UO2(OH)2 (298 K) was studied experimentally, and its standard entropy equals 126 J/(mol K).

BeCl2 (298 K) was studied experimentally, and its standard entropy equals 83 J/(mol K).

As measured, FeOOH (akaganeite (β)) is found to have a standard entropy of 54 J/(mol K).

As measured, TeI (α, 298 K) is found to have a standard entropy of 101 J/(mol K).

HfC (298 K) was studied experimentally, and its standard entropy equals 41 J/(mol K).

As measured, Lu (P63/mmc, hcp, 298.15 K) is found to have a standard entropy of 51 J/(mol K).

As measured, MgCl2 (298.15 K) is found to have a standard entropy of 90 J/(mol K).

Be(OH)2 (α, 298.15 K) was studied experimentally, and its standard entropy equals 52 J/(mol K).

As measured, Al2SiO5 (kyanite, 298 K) is found to have a standard entropy of 84 J/(mol K).

BiBr3 (298 K) was studied experimentally, and its standard entropy equals 190 J/(mol K).

As measured, Ta (Im-3m, bcc, 298 K) is found to have a standard entropy of 42 J/(mol K).

As measured, In2Te (298 K) is found to have a standard entropy of 157 J/(mol K).

As measured, NiO (α, 298 K) is found to have a standard entropy of 38 J/(mol K).

Th (α, 298 K) was studied experimentally, and its standard entropy equals 53 J/(mol K).

As measured, Ba(BrO3)2(H2O) (298 K) is found to have a standard entropy of 292 J/(mol K).

As measured, HgF (tetragonal, 298 K) is found to have a standard entropy of 80 J/(mol K).